Measured properties

formula	unit cell (measured)
OsW2 (P42/mnm, D8b)	a = 9.63 Å, c = 4.98 Å
AuCd (Pm-3m, high-temperature, CuZn structure)	a = 3.323 Å
Li3AlN2 (Ia-3, fluorite-derived)	a = 9.461 Å
TiO (Fm-3m, NaCl type, disordered vacancies, about 15% on both sites)	a = 4.181 Å
KZr2(PO4)3 (hexagonal axes)	a = 8.71 Å, c = 23.89 Å
Na20Mg8Ca12(H2O)235Al60Si132O384 (Fd-3m, faujasite)	a = 24.6 Å
Sr(In0.5U0.5)O3 ((NH4)3FeF6 type)	a = 8.33 Å
TeO2 (P41212, tetragonal, distorted rutile)	a = 4.805 Å, c = 7.609 Å
CaMnF5	a = 8.938 Å, b = 6.369 Å, c = 7.83 Å
PbYb0.5Ta0.5O3 (perovskite, cubic or pseudocubic cell)	a = 4.14 Å
KCa2Nb3O10	a = 7.742 Å, b = 7.771 Å, c = 14.859 Å
GdIr1.1Sn3.6 (cubic, approximate composition)	a = 13.811 Å
Sr0.5Th0.5F3 (DO6, small cell, a smaller by sqrt(3))	a = 4.14 Å, c = 7.34 Å
FeAsSe (arsenopyrite type, 298 K)	b = 5.89 Å
MoS2 (R3m, powder, 3R)	c = 18.39 Å
Nd1.85Ce0.15CuO4 (I4/mmm, T', slightly oxygen deficient (O4-y))	a = 3.947 Å, c = 12.077 Å
K2RuCl5(H2O)	a = 13.53 Å, b = 9.55 Å, c = 6.96 Å
PuOS (P4/nmm, PbFCl type)	a = 3.8 Å, c = 6.59 Å
CuHgPS4 (orthorhombic)	a = 12.66 Å, b = 7.35 Å, c = 6.094 Å
Mn (β, complex cubic (20 atoms))	a = 6.313 Å
Ce (Im-3m, δ, bcc, above 726 C)	a = 4.12 Å
FeOOH (δ, disordered CdI2 type, hexagonal)	a = 2.95 Å, c = 4.53 Å
Fe3C (cementite)	a = 5.079 Å, b = 6.73 Å, c = 4.514 Å
Pb24Ag0.2Sn8.8Sb7.8Fe3.74S55.6 (potosiite, Q component subcell of misfit layer structure)	c = 5.88 Å
ErCl3(H2O)6 (298 K)	c = 7.84 Å
HfGeO4 (I41/a, scheelite)	a = 4.862 Å
Cu (film, nearly pure Cu intermediate layer of film evaporated from Cu-5%Sn-2%Mn alloy)	a = 3.62 Å
NpB2 (hexagonal)	a = 3.165 Å, c = 3.975 Å
Cu2BaGeS4 (trigonal)	c = 15.52 Å
Ti (β, bcc)	a = 3.32 Å
Mg10Si3O14(OH)4 (superhydrous phase B, 623 K)	a = 5.127 Å, b = 14.056 Å, c = 8.755 Å
ThZn9 (P6/mmm, D2d)	a = 5.237 Å, c = 4.442 Å